## Ca(B(OH)4)2(H2O)2 (at 589 nm, hexahydroborite, least principal value)
Lab-measured results
refractive index: 1.498

## Al2O3 (R-3c, at 589.3 nm, corundum)
Lab-measured results
refractive index: 1.76

## BeAlSiO4(OH) (at 589 nm, euclase, greatest principal value)
Lab-measured results
refractive index: 1.677

## Te (at 8000 nm, along c)
Lab-measured results
refractive index: 6.2

## MgAl2O4 (Fd-3m, at 589 nm, spinel, natural mineral)
Lab-measured results
refractive index: 1.72

## NaI (at 589 nm, cubic)
Lab-measured results
refractive index: 1.775

## GaAs (at 10600 nm)
Lab-measured results
refractive index: 3.275

## CsCe(SO4)2(H2O)4 (P21/c, at 435 nm, middle principal value)
Lab-measured results
refractive index: 1.548

## ZnO (zincite)
Lab-measured results
refractive index: 2.029

## ZnS (at 4000 nm, Irtran 2, 298 K)
Lab-measured results
refractive index: 2.25

## Ba2NaNb5O15 (at 633 nm, along c)
Lab-measured results
refractive index: 2.2177

## InN
Lab-measured results
refractive index: 3.05

## Ca0.809Sr0.191SiO3 (at 589 nm, 25 wt% SrSiO3, least principal value)
Lab-measured results
refractive index: 1.608

## Fe (at 540 nm)
Lab-measured results
refractive index: 2.4

## ZnS (P63mc, at 488 nm, wurtzite, in the basal plane)
Lab-measured results
refractive index: 2.43

## CaF2 (at 880 nm)
Lab-measured results
refractive index: 1.43